In the laboratory, WO3 (monoclinic, polymorph stable at 290-623 K) shows a unit cell of a = 7.297 Å, b = 7.539 Å, c = 7.688 Å. In the laboratory, CdSe (zinc blende) shows a unit cell of a = 6.04 Å. In the laboratory, Nd(OH)2Cl (1s monoclinic) shows a unit cell of c = 6.824 Å. In the laboratory, NdAl12O18N (hexagonal) shows a unit cell of c = 22 Å. In the laboratory, AgGaS2 shows a unit cell of a = 5.742 Å, c = 10.26 Å. In the laboratory, RbTiF4 shows a unit cell of a = 7.868 Å, b = 7.843 Å, c = 13.22 Å. According to lab measurements, Al4Fe (decagonal quasicrystal, period along tenfold axis, rounded, along c) has a unit cell of c = 16 Å. According to lab measurements, Pb5(PO4)3Cl (apatite) has a unit cell of a = 9.97 Å, c = 7.32 Å. According to lab measurements, RuZr (Pm-3m, CsCl type) has a unit cell of a = 3.25 Å. In the laboratory, CuGaSe2 (I-42d, chalcopyrite) shows a unit cell of a = 5.612 Å. According to lab measurements, Zn2SiO4 (rhombohedral) has a unit cell of c = 9.34 Å. In the laboratory, Cs3CeF7 (cubic) shows a unit cell of a = 9.93 Å. In the laboratory, RuTe2 (Pa-3, pyrite) shows a unit cell of a = 6.403 Å. According to lab measurements, KF (Fm-3m, rocksalt) has a unit cell of a = 5.328 Å. In the laboratory, Ca2(HPO4)(SO4)(H2O)4 (ardealite) shows a unit cell of a = 5.68 Å, c = 6.29 Å. According to lab measurements, SnS2 (P-3m1, 2H) has a unit cell of a = 3.647 Å, c = 5.899 Å.